Zr3Bi is a metal, with no band gap. Bi2InNbO7 is a semiconductor. Its band gap is 2.7 eV.